{"formula": "GdCl3 (maximum (low-temperature limit) value)", "source": "lab-measured", "saturation magnetisation [T]": 0.845}
{"formula": "Y1.6Ca0.9Eu0.15Tm0.35Fe4.1Ge0.9O12 (film, garnet, LPE film on Gd3Ga5O12, nominal rare-earth content from melt)", "source": "lab-measured", "saturation magnetisation [T]": 0.03}
{"formula": "Fe3B (tetragonal, 298 K)", "source": "lab-measured", "saturation magnetisation [T]": 1.61}
{"formula": "CuFe2O4 (film, spinel, as-sputtered in 100% O2, 12 mTorr, along in film plane, 298 K)", "source": "lab-measured", "saturation magnetisation [T]": 0.148}
{"formula": "HfCo7 (orthorhombic)", "source": "lab-measured", "saturation magnetisation [T]": 1.08}
{"formula": "Ba4Zn0.8Co1.2Fe36O60 (polycrystal, U-type hexaferrite)", "source": "lab-measured", "saturation magnetisation [T]": 0.3239}
{"formula": "Y0.9Eu1.9Yb0.2Al1.1Fe3.9O12 (Ia-3d, garnet)", "source": "lab-measured", "saturation magnetisation [T]": 0.0145}
{"formula": "Eu1.45Y0.45Ca1.1Fe3.9Si0.6Ge0.5O12 (Ia-3d, film, garnet)", "source": "lab-measured", "saturation magnetisation [T]": 0.0218}
{"formula": "Mg0.9Mn0.1Fe2O4", "source": "lab-measured", "saturation magnetisation [T]": 0.25}
{"formula": "Fe (saturation flux density B_sat, 298 K)", "source": "lab-measured", "saturation magnetisation [T]": 2.16}
{"formula": "Cu0.6Zn0.4Fe2O4 (film, spinel, as-sputtered on glass, 15 mTorr Ar, nanocrystalline, along in-plane, 298 K)", "source": "lab-measured", "saturation magnetisation [T]": 0.371}
{"formula": "Fe0.5Ni0.5 (saturation flux density, 300 K)", "source": "lab-measured", "saturation magnetisation [T]": 1.6}